- Ti5Si3 (P63/mcm, Mn5Si3 type): unit cell (measured) a = 7.46 Å, c = 5.16 Å
- Al2MnO4 (Fd-3m, spinel): unit cell (measured) a = 8.28 Å
- Cu3(CO3)2(OH)2 (azurite): unit cell (measured) a = 4.99 Å, b = 5.82 Å, c = 10.33 Å
- Na2WO4 (orthorhombic): unit cell (measured) a = 7.72 Å, b = 10.07 Å, c = 5.58 Å
- Mn2Al3(SiO4)(Si2O7)(OH)3 (sursassite): unit cell (measured) a = 8.72 Å, b = 5.81 Å, c = 9.81 Å
- Cu2FeSnSe4 (I-42m, stannite, 300 K): unit cell (measured) a = 5.66 Å, c = 11.33 Å
- MgCr2O4 (Fd-3m, picrochromite, spinel, 299 K): unit cell (measured) a = 8.33 Å
- Cr5Si3 (T1, tetragonal): unit cell (measured) a = 9.19 Å, c = 4.65 Å